Laboratory data

- Gd: Curie temperature (experimental) 20 °C
- Gd2Fe17: Curie temperature (experimental) 199 °C
- Fe75Al25 (Fm-3m, D03, approximate, annealed 48 h at 475 C): Curie temperature (experimental) 500 °C
- Ni0.4Zn0.6Mn0.02Fe1.9O4 (ceramic): Curie temperature (experimental) 200 °C
- Fe3O4 (magnetite): Curie temperature (experimental) 572 °C
- MnAu4 (ordered tetragonal): Curie temperature (experimental) 58.7 °C
- Fe9S10 (pyrrhotite): Curie temperature (experimental) 290 °C
- LaFe10.985Co0.915Si1.1B0.2: Curie temperature (experimental) 20 °C
- CrO2 (large particles): Curie temperature (experimental) 119 °C
- Fe3O4 (magnetite, approximate): Curie temperature (experimental) 585 °C
- Ni1.5FeTi0.5O4 (spinel): Curie temperature (experimental) 293 °C
- Fe2O3 (R-3c, haematite (α), weak ferromagnetism): Curie temperature (experimental) 675 °C
- Cu2MnAl (Fm-3m, polycrystal, Heusler): Curie temperature (experimental) 380 °C
- BaNi2Fe16O27 (W-type hexaferrite): Curie temperature (experimental) 520 °C
- Ni0.36Zn0.64Fe2O4 (Fd-3m, spinel): Curie temperature (experimental) 125 °C
- Ni0.42Cu0.10Zn0.60Fe1.76O3.76 (ceramic, approximate, common to whole composition series): Curie temperature (experimental) 200 °C
- Ni0.478Fe0.522 (polycrystal, solid solution, composition converted from nominal wt%, annealed in H2 at 1140 C): Curie temperature (experimental) 500 °C
- Mg1.3Fe1.4V0.3O4 (Fd-3m, spinel, slowly cooled): Curie temperature (experimental) 183 °C
- CrO2 (P42/mnm, powder, tetragonal): Curie temperature (experimental) 117 °C
- Fe0.65Ni0.35 (fcc, Invar, 36% Ni taken as wt%): Curie temperature (experimental) 232 °C
- (SrO)0.9(CaO)0.1(Fe2O3)4.75 (ceramic, sintered in air at 1250 C): Curie temperature (experimental) 466 °C
- Y1.64Eu0.10Lu0.30Ca0.96Fe4.04Ge0.96O12 (Ia-3d, film, garnet, nominal composition, LPE film): Curie temperature (experimental) 184 °C
- Co0.94W0.06 (cobalt solid solution): Curie temperature (experimental) 865 °C
- Fe (α (bcc)): Curie temperature (experimental) 768 °C
- Fe (ferrite): Curie temperature (experimental) 769 °C
- Fe2O3 (film, maghemite (γ), epitaxial single-crystal film, vacancy disordered, directly observed): Curie temperature (experimental) 470 °C
- Fe2.27Ti0.58Al0.07Mg0.06Mn0.02O4 (spinel, synthetic, unoxidized titanomagnetite): Curie temperature (experimental) 125 °C
- NiFeGaO4 (slowly cooled from 1400 C): Curie temperature (experimental) 171 °C
- Fe0.737Si0.164Al0.099 (9.5 wt% Si, 5.5 wt% Al, Sendust): Curie temperature (experimental) 500 °C
- MgFe2O4 (spinel, fraction 0.18 of A sites occupied by Mg): Curie temperature (experimental) 355 °C
- Y2.9Ca0.1Fe4.2Ge0.1In0.7O12 (Ia-3d, ceramic, garnet): Curie temperature (experimental) 130 °C
- Fe0.942Si0.058: Curie temperature (experimental) 750 °C